Measured properties

| formula | ferroelectric Curie temperature [°C], measured |
|---|---|
| KNbO3 (tetragonal to cubic, first-order) | 430 |
| CaBi4Ti4O15 (layer-structure oxide, ferroelectricity marked uncertain) | 790 |
| KNO3 (III, on cooling from phase I, metastable ferroelectric phase) | 125 |
| Sr0.50Ba0.50Nb2O6 (tungsten bronze) | 130 |
| Pb0.91La0.09(Zr0.65Ti0.35)0.9775O3 (ceramic) | 85 |
| BaTiO3 (ceramic, high-purity, approximate) | 130 |
| Bi2WO6 (layer-structure oxide, ferroelectricity marked uncertain) | 950 |
| Li0.226Ba0.774Nb1.774O5.322 (tetragonal tungsten bronze) | 612 |
| PbTi0.2Sn0.8O3 (perovskite, approximate value, solubility limit composition) | 200 |
| Ba0.97Ca0.03TiO3 (ceramic, 3 at.% Li-doped, at 100 kHz, on heating, approximate) | 130 |
| Ba0.89Sr0.11TiO3 (ceramic, approximate, donor-doped semiconducting ceramic) | 80 |
| BaTiO3 (perovskite, approximate, cubic to tetragonal) | 120 |